Values from experiment

Al (given as conductivity, 298 K) | experimental | resistivity 2.8 μΩ cm